Experimental results

- Ti: shear modulus (lab-measured) 40.8 GPa
- CaCO3 (R-3c, calcite): shear modulus (lab-measured) 31.7 GPa
- SiC (ceramic, sintered, 293 K): shear modulus (lab-measured) 179 GPa
- K (bcc): shear modulus (lab-measured) 1.3 GPa
- Mg10Si3O14(OH)4 (superhydrous B, Hill average of single-crystal elastic constants): shear modulus (lab-measured) 96.99 GPa
- KAlSi3O8 (microcline, 298 K): shear modulus (lab-measured) 28.1 GPa
- In: shear modulus (lab-measured) 3.7 GPa
- SrO (polycrystal, cubic, polycrystal average from single-crystal data, 293 K): shear modulus (lab-measured) 59 GPa
- Pb (static): shear modulus (lab-measured) 7.5 GPa
- MgO (Fm-3m, periclase (rocksalt), adiabatic, 298 K): shear modulus (lab-measured) 130.2 GPa
- Nb (low-temperature limit): shear modulus (lab-measured) 39.79 GPa
- ZnSe (polycrystal): shear modulus (lab-measured) 28.5 GPa
- C60 (pristine fullerite): shear modulus (lab-measured) 4.85 GPa
- Al (Fm-3m, fcc, 99.5% purity): shear modulus (lab-measured) 27 GPa
- Bi (isotropic aggregate, extrapolated to 0 K, averaged literature data, 0 K): shear modulus (lab-measured) 15.69 GPa
- Ir: shear modulus (lab-measured) 209.86 GPa